- Re3B (Re3B type): unit cell (measured) a = 2.89 Å, b = 9.313 Å, c = 7.258 Å
- Cu3Se2 (P-421m, umangite): unit cell (measured) a = 6.406 Å, c = 4.282 Å
- Np (α, Pmcn setting, 298 K): unit cell (measured) a = 4.723 Å, b = 4.887 Å, c = 6.663 Å
- NaFePO4F (orthorhombic): unit cell (measured) b = 14.133 Å
- NH3BF3 (powder): unit cell (measured) a = 8.13 Å, b = 8.035 Å, c = 9.252 Å
- La1.85Sr0.15Cu0.975Ni0.025O4 (I4/mmm, tetragonal K2NiF4 type, 298 K): unit cell (measured) a = 3.775 Å, c = 13.222 Å
- MnFe2O4 (Fd-3m, spinel): unit cell (measured) a = 8.474 Å
- PrSn3 (Pm-3m, L1_2): unit cell (measured) a = 4.7 Å